Reported measurements

- C (Fd-3m, diamond, fit where Cv is about half the Dulong-Petit value, calorimetric): Debye temperature (lab-measured) 1860 K
- CdSiP2 (I-42d, chalcopyrite): Debye temperature (lab-measured) 282 K
- Ag (from low-temperature T^3 heat capacity, calorimetric): Debye temperature (lab-measured) 226 K
- Eu8Ga16Ge30 (type-I clathrate, diffraction): Debye temperature (lab-measured) 245 K
- Au (from heat capacity at T near the Debye temperature, calorimetric): Debye temperature (lab-measured) 180 K
- KBr (high-temperature harmonic value, from entropy corrected to fixed volume, calorimetric): Debye temperature (lab-measured) 182 K
- Ir (fit at T near theta/2, calorimetric): Debye temperature (lab-measured) 290 K
- Cr3Si (film, from parallel-resistor fit to resistivity curve, resistivity): Debye temperature (lab-measured) 439 K